FeSi2 (β-lebeanite, 298 K) by measurement -> standard entropy 13.3 cal/(mol K)
Mg5(OH)2(CO3)4(H2O)4 (hydromagnesite) by measurement -> standard entropy 129.38 cal/(mol K)
NiSe1.05 (298 K) by measurement -> standard entropy 17.97 cal/(mol K)
UN (298 K) by measurement -> standard entropy 15 cal/(mol K)
TaC (S(298.15 K) - S(0 K), zero-point entropy not included, 298.15 K) by measurement -> standard entropy 10.1 cal/(mol K)
Pb3SO6 (298 K) by measurement -> standard entropy 65.6 cal/(mol K)
NaV6O15 (298 K) by measurement -> standard entropy 103 cal/(mol K)
P4S3 (298 K) by measurement -> standard entropy 48 cal/(mol K)